composition	defect level below the conduction band (measured) [eV]
Si (donor, for Mn4 interstitial cluster)	0.28
GaAs (film, near-midgap level, activation energy, MOCVD layer, for EL2 defect)	0.8